Laboratory data

In the laboratory, ZnSe ((110) face, average, annealed crystalline ZnSe on GaAs(110), with GaAs, ZnSe's edge is higher) shows a size of the conduction band offset of 0.2 eV.
According to lab measurements, SiC (F-43m, 3C, with SiO2) has a size of the conduction band offset of 3.7 eV.
In the laboratory, La2O3 (MBE La2O3, with GaN, La2O3's edge is higher) shows a size of the conduction band offset of 1.47 eV.
According to lab measurements, Ga2O3 (film, oxide grown by MBE, with GaAs, Ga2O3's edge is higher) has a size of the conduction band offset of 0.8 eV.
In the laboratory, Cu2O (film, annealed at 573 K, with CuO, Cu2O's edge is higher) shows a size of the conduction band offset of 0.96 eV.
According to lab measurements, Si (thermally thin gate oxide, tunnelling barrier height, with SiO2, SiO2's edge is higher) has a size of the conduction band offset of 3.1 eV.
In the laboratory, Ga0.51In0.49P (ordered GaInP, with GaAs, Ga0.51In0.49P's edge is higher, 298 K) shows a size of the conduction band offset of 0.03 eV.
According to lab measurements, Si ((001) face, with SrTiO3) has a size of the conduction band offset of 0.1 eV.
In the laboratory, (Al0.14Ga0.86)2O3 (β, ALD Al2O3, type I, with Al2O3, Al2O3's edge is higher) shows a size of the conduction band offset of 1.67 eV.
In the laboratory, GaAs (film, n-n heterojunction, with Ga0.51In0.49P) shows a size of the conduction band offset of 0.22 eV.
According to lab measurements, CuBr (with GaAs) has a size of the conduction band offset of 0.74 eV.
In the laboratory, ZrO2 (with Si0.75Ge0.25) shows a size of the conduction band offset of 1.76 eV.